## In2Te (298 K)
Measured results
formation enthalpy: -19 kcal/mol